Values from experiment

[measured] Fe0.6667Cr1.3333O3 (powder, γ (cubic), oxidised from 80 nm spinel): unit cell = a = 8.262 Å
[measured] U0.0082Zr0.9918 (alpha, hexagonal, 416 K): unit cell = c = 5.154 Å
[measured] VO0.75 (Fm-3m, B1): unit cell = a = 4.042 Å
[measured] UAl2 (Fd-3m, MgCu2 type): unit cell = a = 7.78 Å